{"formula": "AgGaSe2", "source": "experimental", "piezoelectric coefficient d36 [pC/N]": 3.7}
{"formula": "NH4H2PO4 (paraelectric)", "source": "experimental", "piezoelectric coefficient d36 [pC/N]": 49}
{"formula": "BiB3O6 (α, 298 K)", "source": "experimental", "piezoelectric coefficient d36 [pC/N]": 13}
{"formula": "NH4H2AsO4", "source": "experimental", "piezoelectric coefficient d36 [pC/N]": 31}
{"formula": "KH2AsO4 (353 K)", "source": "experimental", "piezoelectric coefficient d36 [pC/N]": 17}